Laboratory data

composition	activation energy of diffusion (lab-measured) [kcal/mol]
Ni0.92Mo0.08 (polycrystal, for Mo, 1273 to 1673 K)	55
Ni (polycrystal, for Nd, 973 to 1373 K)	60
W (for N, 1273 to 2073 K)	36
C (graphite, approximate value, natural crystals, for C, 1873 to 2423 K)	170
TiO0.807 (high-temperature form, defective NaCl structure, for Ti)	65
Ti (polycrystal, β, low-activation-energy term of two-exponential fit, for P, 1218 to 1873 K)	24
Ti0.85Fe0.15 (β, chemical interdiffusion, for Fe, 973 to 1323 K)	51
LiH (deuterium tracer, three-dimensional diffusion model, for D, 673 to 823 K)	24
Fe (γ, for Mn)	68
Fe (intrinsic lattice diffusivity, without trapping, for H)	1
Ti (Im-3m, beta, for H, 873 to 1273 K)	6.6
Re (chemical diffusion, dilute C, for C, 1503 to 2003 K)	53
Zr (polycrystal, β, for Sn, 1273 to 1523 K)	39
Ag0.508Au0.492 (for Au)	44
ZnO (polycrystal, for Zn, 1073 to 1603 K)	74
U (Im-3m, γ, for Fe)	12